KF (Fm-3m, rock salt, isothermal, from single-crystal constants, 298 K) | measured | bulk modulus 29.83 GPa
Ni (polycrystal, hard, 293 K) | measured | bulk modulus 187.6 GPa
KCl (from single-crystal elastic constants, 1023 K) | measured | bulk modulus 10.9 GPa
GaAs (adiabatic, 298 K) | measured | bulk modulus 75.4 GPa